Values from experiment

- Sm2O3: density (lab-measured) 7.2 g/cm³
- PbAl3(PO4)2(OH)5(H2O) (R-3m, plumbogummite): density (lab-measured) 4.014 g/cm³
- Ag2In2SiS6 (monoclinic, X-ray density): density (lab-measured) 4.443 g/cm³
- Ag3.95Ba4Ge2Te9 (orthorhombic, X-ray density): density (lab-measured) 6.198 g/cm³
- Fe(SO4)Cl(H2O)6 (P21/c, xitieshanite, measured specific gravity): density (lab-measured) 1.99 g/cm³
- CoCl2(H2O)6 (288 to 298 K): density (lab-measured) 1.92 g/cm³
- Be (bulk, given as specific gravity): density (lab-measured) 1.8 g/cm³
- Si3N4 (β, calculated from lattice constants): density (lab-measured) 3.187 g/cm³
- Ca4Al2Fe2O10 (celite, 298 K): density (lab-measured) 3.77 g/cm³
- FePb5Sn3Sb2S14 (P-1, franckeite, measured specific gravity): density (lab-measured) 5.9 g/cm³
- W (wire, printed as specific gravity): density (lab-measured) 19.3 g/cm³
- Cs2ZrO3 (orthorhombic, theoretical (X-ray) density): density (lab-measured) 5.2 g/cm³
- Ga2S3 (hexagonal): density (lab-measured) 3.7 g/cm³
- Pb2SiS4 (monoclinic, calculated from X-ray cell): density (lab-measured) 5.51 g/cm³
- KAl2(PO4)2(OH)(H2O)2 (tinsleyite, monoclinic): density (lab-measured) 2.69 g/cm³
- NH4Cl (Pm-3m, CsCl type, 293 K): density (lab-measured) 1.53 g/cm³
- Gd2Fe17 (R-3m, Th2Zn17 type, X-ray density): density (lab-measured) 8.023 g/cm³
- As2O3 (P21/c, claudetite, calculated from X-ray cell): density (lab-measured) 4.26 g/cm³
- Pt: density (lab-measured) 21.32 g/cm³
- Se (trigonal (γ-Se)): density (lab-measured) 4.8 g/cm³
- ZnGa2O4: density (lab-measured) 6.1544 g/cm³
- K2S3O6 (orthorhombic): density (lab-measured) 2.304 g/cm³
- Na2B(OH)4Cl (P4/nmm, teepleite, measured specific gravity): density (lab-measured) 2.076 g/cm³
- ZnCO3 (R-3c, smithsonite, specific gravity): density (lab-measured) 4.4 g/cm³